Laboratory data

By experiment, one obtains for Mg3(PO4)2 (P21/c, farringtonite, measured specific gravity) a density of 2.74 g/cm³.
Measurements on BeO (ceramic, α, hexagonal, about 99% pure) yield a density of 3.008 g/cm³.
By experiment, one obtains for CaTh(PO4)2 (P21/c, brabantite, monazite type, X-ray density, unheated natural mineral) a density of 5.26 g/cm³.
Measurements on Na5Mo(CN)7(H2O)10 (P-1) yield a density of 1.84 g/cm³.
Measurements on BaNa2Nb5O14F (P4/mbm, tetragonal) yield a density of 4.88 g/cm³.
Measurements on P4S5 (monoclinic, 298 K) yield a density of 2.17 g/cm³.
Measurements on MgAl2O4 (Fd-3m, spinel, calculated from X-ray cell) yield a density of 3.578 g/cm³.
By experiment, one obtains for AlN (hexagonal, theoretical) a density of 3.26 g/cm³.
By experiment, one obtains for Mg(OH)2 (brucite, synthetic) a density of 2.4 g/cm³.
By experiment, one obtains for Mg(OH)2 (brucite) a density of 2.4 g/cm³.
By experiment, one obtains for KMg3AlSi3O10F2 (fluorophlogopite, synthetic mica) a density of 2.8 g/cm³.
By experiment, one obtains for Al2SiO4F2 (topaz, 298 K) a density of 3.53 g/cm³.